According to lab measurements, InAs (at 10000 nm, 300 K) has a refractive index of 3.42.

According to lab measurements, NaZn3(AsO4)(AsO3OH)2 (C2/c, at 589 nm, o'danielite, natural sample with 2.9% MgO, greatest principal value) has a refractive index of 1.778.